Reported measurements

| formula | density [g/cm³], experimental |
|---|---|
| LiPr(SO4)2 (P21/c, monoclinic) | 3.65 |
| Rh2Te5 | 8.43 |
| KF (293 K) | 2.49 |
| TiO2 (I4/m, hollandite TiO2(H)) | 3.46 |
| Eu (298 K) | 5.24 |
| CO2 (solid) | 1.53 |
| In2.8Pb4Bi3.2Se13 (orthorhombic, calculated from lattice parameters) | 7.569 |
| Si3N4 (theoretical (full) density) | 3.18 |